According to lab measurements, Hg (amorphous, solid) has a superconducting temperature of 3.9 K.